{"formula": "Na2Ca(CO3)2 (at 589 nm, nyerereite, middle principal value)", "source": "lab-measured", "refractive index": 1.533}
{"formula": "CeOSO4(H2O) (at 589 nm, greatest principal value)", "source": "lab-measured", "refractive index": 2.04}
{"formula": "ZnS (at 600 nm, β)", "source": "lab-measured", "refractive index": 2.36}
{"formula": "CaF2 (at 8220 nm)", "source": "lab-measured", "refractive index": 1.34}